Values from experiment

| composition | magnetic order, lab-measured |
|---|---|
| Sm3Ga5O12 (garnet) | antiferromagnetic |
| KMnCl3 | antiferromagnetic |
| Fe7Se8 (NiAs type) | ferrimagnetic |
| La0.5Ca0.5MnO3 (powder, orthorhombically distorted perovskite, charge-ordered insulator) | antiferromagnetic |